Measurements on Gd22Fe74.6Co3.4 (film, 20 nm thick film) yield a saturation magnetisation of 0.1 T.

By experiment, one obtains for MgFe2O4 (Fd-3m, spinel, depends on inversion degree, sample with Tc 578 K, 300 K) a saturation magnetisation of 0.12 T.

By experiment, one obtains for CoPt (P4/mmm, L1_0) a saturation magnetisation of 1 T.

By experiment, one obtains for Gd3Fe5O12 (0 K) a saturation magnetisation of 0.76 T.

Measurements on Sm0.55Tb0.45FeO3 (weak ferromagnetism of canted antiferromagnet) yield a saturation magnetisation of 0.011 T.

Measurements on Fe81B13C6 (amorphous) yield a saturation magnetisation of 1.7 T.

Measurements on Fe0.737Si0.164Al0.099 yield a saturation magnetisation of 1.1 T.

By experiment, one obtains for Co (290 K) a saturation magnetisation of 1.8 T.

Measurements on Sr0.806La0.236Fe11.902O19 (P63/mmc, ceramic, M-type, sintered magnet, density 5.04 g/cm3) yield a saturation magnetisation of 0.43 T.

Measurements on Fe (Im-3m, bcc, 0 K) yield a saturation magnetisation of 2.2 T.

By experiment, one obtains for BaFe12O19 (powder, approximate, submicron recording particles) a saturation magnetisation of 0.46 T.

By experiment, one obtains for Y3Al0.75Fe4.25O12 (Ia-3d, garnet) a saturation magnetisation of 0.067 T.

By experiment, one obtains for Co (bulk) a saturation magnetisation of 1.8 T.

By experiment, one obtains for Fe7S8 (monoclinic pyrrhotite, approximate) a saturation magnetisation of 0.1 T.

By experiment, one obtains for (MnO)0.055(MgO)0.5(Fe2O3)0.444 (ceramic, sintered sphere, extrapolated to infinite field, 298 K) a saturation magnetisation of 0.25 T.

Measurements on Fe0.5Ni0.5 (saturation flux density, 300 K) yield a saturation magnetisation of 1.6 T.